Reported measurements

[experimental] (NO)NO3 (Pna21, ionic nitrosonium nitrate, orthorhombic, Vinet fit, extrapolated to zero pressure, 298 K): bulk modulus = 42 GPa
[experimental] Ga (Cmce, α): bulk modulus = 57 GPa
[experimental] Ni (polycrystal, 293 K): bulk modulus = 183 GPa
[experimental] RuO2 (P42/mnm, rutile): bulk modulus = 270 GPa
[experimental] Fe3Al2Si3O12 (almandine): bulk modulus = 177 GPa
[experimental] MnO (Fm-3m, rock salt, adiabatic, 280 K): bulk modulus = 152 GPa
[experimental] KCl0.2Br0.8 (cubic, derived from single-crystal elastic constants, 298 K): bulk modulus = 16 GPa
[experimental] Ni2SiO4 (Fd-3m, spinel): bulk modulus = 227 GPa
[experimental] Co: bulk modulus = 182 GPa
[experimental] Fe (Fm-3m, fcc (gamma), average over temperature range, not isothermal, 1200 to 2100 K): bulk modulus = 127 GPa
[experimental] MgH2 (TiO2 type): bulk modulus = 45 GPa
[experimental] W (polycrystal, 298 K): bulk modulus = 319 GPa
[experimental] SiO2 (amorphous): bulk modulus = 37 GPa
[experimental] LiCl (Fm-3m, rocksalt, 293 K): bulk modulus = 30 GPa
[experimental] NaCl (halite, from single-crystal elastic constants): bulk modulus = 26 GPa
[experimental] In (298 K): bulk modulus = 39 GPa
[experimental] MgAl2O4 (adiabatic, isotropic average from single-crystal moduli, 1000 K): bulk modulus = 191 GPa
[experimental] Ta (Im-3m, bcc, derived from single-crystal elastic constants, 298 K): bulk modulus = 190 GPa
[experimental] CaCO3 (calcite, adiabatic, 298 K): bulk modulus = 73 GPa
[experimental] KCl (6-coordinate): bulk modulus = 18 GPa
[experimental] Si3N4 (ceramic, β, hot-pressed, textured): bulk modulus = 234 GPa
[experimental] BeO (P63mc, bromellite, wurtzite, assuming K' = 4): bulk modulus = 212 GPa
[experimental] Ca5(PO4)3OH (powder, apatite, synthetic, isotropic compact, extrapolated from high pressure to full density): bulk modulus = 88 GPa
[experimental] Fe (bcc): bulk modulus = 162 GPa
[experimental] Pt: bulk modulus = 275 GPa
[experimental] Bi (I): bulk modulus = 32 GPa
[experimental] LiScSi2O6 (P21/c, high-pressure P21/c clinopyroxene, K0 of high-pressure phase): bulk modulus = 85 GPa
[experimental] Li (Im-3m, bcc): bulk modulus = 13 GPa
[experimental] GeO2 (quartz structure, isothermal): bulk modulus = 39 GPa
[experimental] YbB6 (from elastic constants, 200 K): bulk modulus = 166 GPa
[experimental] ReO3 (isothermal, linear P-V fit below 0.5 GPa): bulk modulus = 200 GPa
[experimental] CeB6 (200 K): bulk modulus = 168 GPa